In the laboratory, CaHfF6 (ordered ReO3 type, cubic, 298 K) shows a unit cell of a = 8.462 Å.
According to lab measurements, Fe2GeTe4 (orthorhombic) has a unit cell of a = 13.655 Å, b = 7.897 Å, c = 6.482 Å.
In the laboratory, Ta2N (P63/mmc, hexagonal) shows a unit cell of a = 3.045 Å, c = 4.914 Å.
In the laboratory, Li6AmO6 (powder, Li6ReO6 type, hexagonal) shows a unit cell of a = 5.174 Å, c = 14.59 Å.
According to lab measurements, PbNi0.33Nb0.67O3 (perovskite, cubic or pseudocubic cell) has a unit cell of a = 4.025 Å.
According to lab measurements, Cu2Pb2(SeO4)(SeO3)(OH)4 (schmiederite) has a unit cell of a = 9.922 Å.
According to lab measurements, Sr2VO4Cl (spodiosite type, orthorhombic) has a unit cell of a = 7.43 Å, b = 11.36 Å, c = 6.54 Å.
According to lab measurements, Ti2Be17 (R-3m, α, Nb2Be17 type) has a unit cell of c = 10.79 Å.
According to lab measurements, Cr0.25Ni0.7Fe2.05O4 (Fd-3m, powder, spinel) has a unit cell of a = 8.343 Å.
In the laboratory, BaFe12O19 (magnetoplumbite, M-type) shows a unit cell of a = 5.88 Å, c = 23.2 Å.
In the laboratory, LaMnO3 (orthorhombic perovskite, 298 K) shows a unit cell of a = 5.537 Å, b = 5.743 Å, c = 7.695 Å.
In the laboratory, PbZr0.52Ti0.48O3 (ceramic, monoclinic perovskite, 20 K) shows a unit cell of a = 5.717 Å, b = 5.703 Å, c = 4.143 Å.